Reported measurements

- ZnO (along 39° Y): static permittivity (experimental) 8.6